| formula | Curie-Weiss temperature [K], measured |
|---|---|
| Er (P63/mmc, hcp) | 47 |
| HoGa2 (P6/mmm) | -2 |
| MnSn2 (I4/mcm, CuAl2 (C16) type, fit above 325 K) | 160 |
| CuSO4K2SO4(H2O)6 (mean susceptibility, fit above 14 K) | -0.3 |
| Pb0.96Mn0.04S (Curie-Weiss fit with diamagnetic host term) | -2.8 |
| TbNiC2 (powder) | -11 |
| Ce (Fm-3m, γ (fcc), polycrystal or directional average) | -50 |
| Cr7S8 (fitted over 285-445 K) | -1660 |
| CuRh2O4 (tetragonally distorted spinel) | -70 |
| LaCrO3 (perovskite) | -576 |
| KMnF3 (perovskite) | -158 |
| GdMn2 (Fd-3m, C15) | 45 |
| CrF3 (fit above 65 K) | -135 |
| Y2Co7B3 | 290 |
| Nd2(SO4)3 (fit at 293-673 K with temperature-independent term) | -18 |
| Cr3Se4 (monoclinic, distorted NiAs type) | -3 |